Measured properties

composition	formation enthalpy (measured) [kJ/mol]
MnO2 (P42/mnm, pyrolusite, 298 K)	-520
Ce2O3 (298.15 K)	-1799
Ag2CrO4 (298 K)	-712
PbClF (298 K)	-534.7
EuF3(H2O) (298 K)	-1874
SF4BF3 (298 K)	-2025
Mg5Al(AlSi3O10)(OH)8 (clinochlore 14-A, 298.15 K)	-8857.4
HgCl2 (orthorhombic)	-225